Experimental results

Q: What Pockels coefficient has been measured for ZnTe (at 690 nm, cubic, point group -43m, r41)?
A: 3.97 pm/V.

Q: What Pockels coefficient has been measured for LiNbO3 (at 632.8 nm, r33, unclamped, congruent, 298 K)?
A: 31.4 pm/V.